## GaAs (band-edge density-of-states, low-temperature limit, light holes, 0 K)
Measured results
hole mass: 0.082 m_e

## CdSe (P63mc, wurtzite, transverse)
Measured results
hole mass: 0.45 m_e

## InAs (averaged)
Measured results
hole mass: 0.4 m_e

## SnSe (orthorhombic, distorted NaCl)
Measured results
hole mass: 0.15 m_e

## CuInTe2 (in the basal plane)
Measured results
hole mass: 0.85 m_e

## In2Te3 (α, 334 K)
Measured results
hole mass: 1.23 m_e

## Si (Fd-3m, diamond, light holes, 300 K)
Measured results
hole mass: 0.16 m_e

## P (black phosphorus, photon energy 10.4 meV, along a)
Measured results
hole mass: 0.625 m_e

## Si (density-of-states (averaged over bands))
Measured results
hole mass: 0.56 m_e

## HgTe
Measured results
hole mass: 0.37 m_e

## InAs (F-43m, zincblende, light holes)
Measured results
hole mass: 0.027 m_e

## CuBr (heavy holes)
Measured results
hole mass: 1.4 m_e

## Ge (field along [111], light holes, 1 K)
Measured results
hole mass: 0.04187 m_e

## ZnTe (directional geometric average mass)
Measured results
hole mass: 0.6 m_e

## GaSb (F-43m, zincblende, density-of-states, heavy holes)
Measured results
hole mass: 0.37 m_e

## InP (B along [111], p-type, light holes)
Measured results
hole mass: 0.12 m_e

## InAs (density-of-states, 298 K)
Measured results
hole mass: 0.57 m_e

## Si (300 K)
Measured results
hole mass: 0.38 m_e

## Si (density-of-states, heavy and light bands combined)
Measured results
hole mass: 0.689 m_e

## GaAs (F-43m, zincblende, heavy holes, 298 K)
Measured results
hole mass: 0.45 m_e

## Pb0.94Mn0.06Se (Fm-3m, 1.9e+19 carriers per cm³, NaCl type, conductivity effective mass, p-type, approximate, 77 K)
Measured results
hole mass: 0.15 m_e

## Si (approximate, averaged over anisotropy, heavy holes)
Measured results
hole mass: 0.5 m_e

## GaAs (F-43m, zinc blende, light holes, 300 K)
Measured results
hole mass: 0.09 m_e

## PbS (298 K)
Measured results
hole mass: 0.29 m_e

## In0.53Ga0.47As (heavy holes, 300 K)
Measured results
hole mass: 0.56 m_e